Reported measurements

In the laboratory, CsGaOCO3(H2O) (at 589 nm, greatest principal value) shows a refractive index of 1.618. According to lab measurements, Au (at 1000 nm) has a refractive index of 0.24. In the laboratory, Na3VO4(H2O)10 (at 535 nm, along c) shows a refractive index of 1.5537. According to lab measurements, Al(UO2)3(PO4)2(OH)3(H2O)5.5 (at 589 nm, mundite, least principal value) has a refractive index of 1.62. In the laboratory, Ag (film, at 1000 nm, evaporated mirror coating) shows a refractive index of 0.129. According to lab measurements, MgSiO3 (at 589 nm, enstatite (orthorhombic), greatest principal value) has a refractive index of 1.658. According to lab measurements, Na2ZrSi3O9(H2O)2 (at 589 nm, catapleite, monoclinic, least principal value) has a refractive index of 1.5905. In the laboratory, ZnS (P63mc, at 633 nm, wurtzite, along c) shows a refractive index of 2.36. In the laboratory, Ti (at 400 nm) shows a refractive index of 1.88. In the laboratory, MgAl2(SO4)4(H2O)22 (at 589 nm, pickeringite, least principal value) shows a refractive index of 1.475. In the laboratory, Pb4CuSO4(OH)8 (at 589 nm, elyite, middle principal value) shows a refractive index of 1.993. According to lab measurements, Na0.95Ca0.05Al1.05Si2.95O8 (at 589 nm, albite, middle principal value) has a refractive index of 1.532. According to lab measurements, CaTiO3 (at 589 nm, perovskite, orthorhombic, middle principal value) has a refractive index of 2.38. In the laboratory, KMgSO4Cl(H2O)3 (C2/m, at 589 nm, kainite, middle principal value) shows a refractive index of 1.505. In the laboratory, NaBr (at 1064 nm) shows a refractive index of 1.62. According to lab measurements, Fe3(AsO4)2(H2O)8 (at 589 nm, symplesite, single listed value) has a refractive index of 1.668. According to lab measurements, ZnO (at 589 nm) has a refractive index of 2.01. According to lab measurements, (NH4)2SO4 (at 589 nm, least principal value, 353 K) has a refractive index of 1.5178. In the laboratory, C0.56H0.42 (amorphous, film, at 633 nm, hydrogenated amorphous carbon, PECVD at 400 C, low ion energy; composition in atomic fractions, 2% unassigned) shows a refractive index of 1.81. According to lab measurements, NaBeCaSi2O6F (at 589 nm, leucophane, greatest principal value) has a refractive index of 1.5979. According to lab measurements, LiB3O5 (at 632.8 nm, n3, greatest principal value) has a refractive index of 1.6163. In the laboratory, FeSiO3 (Pbca, at 589 nm, orthoferrosilite, middle principal value) shows a refractive index of 1.785. According to lab measurements, HK3Ca(PO4)2 (at 589 nm, least principal value) has a refractive index of 1.538. According to lab measurements, Y3Sc2Ga3O12 (Ia-3d, at 1060 nm, garnet) has a refractive index of 1.93.